Reported measurements

## ThRh3 (Pm-3m, polycrystal, AuCu3 type, residual resistivity subtracted; about 2% off stoichiometry, Rh-poor, 300 K)
Measured results
resistivity: 33.1 μΩ cm

## Mg
Measured results
resistivity: 4.4444 μΩ cm

## Pt (annealed at 1000 C, 298 K)
Measured results
resistivity: 10.8 μΩ cm

## Be (polycrystal, commercially pure grade, up to 1.5% BeO)
Measured results
resistivity: 4.2 μΩ cm

## Rh (293 K)
Measured results
resistivity: 4.74 μΩ cm

## Pt (600 K)
Measured results
resistivity: 21.9 μΩ cm

## Na (Im-3m, bcc)
Measured results
resistivity: 4.76 μΩ cm

## Ni0.81Fe0.19 (permalloy, nominal composition)
Measured results
resistivity: 20 μΩ cm

## Dy (hexagonal, 298 K)
Measured results
resistivity: 92.6 μΩ cm

## Cr2AlC (211 MAX phase, 300 K)
Measured results
resistivity: 74 μΩ cm

## NbSi2 (film, lowest reported thin-film value, 295 K)
Measured results
resistivity: 50 μΩ cm

## Ta0.6W0.4 (polycrystal, powder metallurgy, read from smoothed curve)
Measured results
resistivity: 31 μΩ cm